Measured properties

When SnTe (cubic) is measured, the melting point is 1079 K.

When PuAl2 is measured, the melting point is 1813 K.

Researchers measured IBr and found that its melting point is 315 K.

Researchers measured Be and found that its melting point is 1573 K.

Researchers measured P4Se3 and found that its melting point is 518.15 K.

Researchers measured PdAl (cubic, melting or decomposition, not distinguished) and found that its melting point is 1916 K.

When AsF3 is measured, the melting point is 266 K.

When HgBr2 is measured, the melting point is 511.2 K.

When Nd3Se4 is measured, the melting point is 1971 K.

Researchers measured Nb (bcc) and found that its melting point is 2750 K.

When HgI (tetragonal) is measured, the melting point is 563 K.

When Ru (P63/mmc, hcp) is measured, the melting point is 2607 K.